Ti0.625Mo0.375 is a metal, with no bandgap.

IrMo3 is a metallic conductor, and has no bandgap.

GdMo6Se8 is a metallic conductor, and has no bandgap.

What is the bandgap of TmMo6S8? It has none, as it is a metal.